formula & method & resistivity [μΩ cm] \\
\hline
Ta (Im-3m, bcc, 293 K) & experiment & 12 \\
ZrB2 (298 K) & experiment & 9.7 \\
Ru (293 K) & experiment & 7.4 \\
Pt0.647Ir0.353 (composition converted from weight percent) & experiment & 36 \\
WSi2 (film, approximate, thin film) & experiment & 45 \\
Th (295 K) & experiment & 15.4 \\
Ni (ideally pure element, intrinsic part, 150 K) & experiment & 2.24 \\
Zn (printed as conductivity, 293 K) & experiment & 5.68 \\
Ag (80 K) & experiment & 0.289 \\
Zn (298 K) & experiment & 5.917 \\
Zr & experiment & 41.5 \\
Pd (80 K) & experiment & 1.75 \\
Th (metal made by iodide process, 293 K) & experiment & 13 \\
Fe (ideal resistivity, 250 K) & experiment & 7.55 \\
Ag (fcc, high-purity, vacuum-annealed, 293 K) & experiment & 1.59 \\
Pt0.936Rh0.064 (polycrystal, annealed, composition converted from wt%, 293 K) & experiment & 16.6 \\
Mg3Bi2 (printed as conductivity, nominal 40.0 at% Bi, 323 K) & experiment & 200 \\
TiNi (austenite (parent phase), near-equiatomic alloy, approximate value) & experiment & 100 \\
Pt (ideally pure element, intrinsic part, 200 K) & experiment & 6.76 \\
VB (Cmcm, CrB type) & experiment & 35 \\
VB2 (P6/mmm, AlB2 type, 293 K) & experiment & 16 \\
Fe0.412Ni0.588 (polycrystal, 273 K) & experiment & 19.6 \\
MoSi2 (C11b, 298 K) & experiment & 21.5 \\
Ta (body-centered cubic, 1773 K) & experiment & 71 \\
Ta (commercially pure, 298 K) & experiment & 13.5 \\
Al (bulk metal, 293 K) & experiment & 2.82 \\
TiB2 (P6/mmm, ceramic, >95% dense, 973 K) & experiment & 46 \\
Ni (fcc, pure nickel, derived from samples of different purity, 1600 K) & experiment & 55.05 \\
ZrB2 (floating-zone crystal, 298 K) & experiment & 5.7 \\
U3Si (bct, up to 1070 K) & experiment & 75 \\
Pt0.678Rh0.322 (polycrystal, nominal 20 wt% Rh, 298 K) & experiment & 20 \\
Fe (100 K) & experiment & 1.25 \\